Reported measurements

Nb (dilute limit, for D) by measurement -> diffusion prefactor D0 0.00052 cm²/s
Al (fcc, impurity diffusion, for Cu) by measurement -> diffusion prefactor D0 0.444 cm²/s